Task: give the experimental result for PbCO3 (Pnma, at 589 nm, cerussite, middle principal value, 298 K).
Answer: refractive index 2.076